$E_g$(CdBr2) = 4.5 eV. With a band gap of 2.43 eV, CdGa2Se4 is a semiconductor.